Measured properties

According to lab measurements, LuFe4B (P6/mmm, CeCo4B type, 298 K) has a unit cell of c = 6.966 Å.
According to lab measurements, Sb3O6(OH) (Fd-3m, stibioconite) has a unit cell of a = 10.26 Å.
In the laboratory, Bi1.08NbSe2.90 (misfit layered crystal, EDX composition) shows a unit cell of c = 24.18 Å.
According to lab measurements, Rb (Im-3m, bcc, not marked as room temperature, probably low temperature) has a unit cell of a = 5.585 Å.
In the laboratory, TaNi3 (orthorhombic) shows a unit cell of a = 5.114 Å, b = 4.25 Å, c = 4.542 Å.
In the laboratory, PbCuAl2(SO4)2(OH)6 (osarizawaite) shows a unit cell of a = 7.05 Å, c = 17.25 Å.
In the laboratory, CaAl2Si2O7(OH)2(H2O) (lawsonite, 298 K) shows a unit cell of a = 8.787 Å, b = 5.836 Å, c = 13.123 Å.
According to lab measurements, AlN (film, epitaxial on Cu(111)) has a unit cell of a = 3.106 Å, c = 4.984 Å.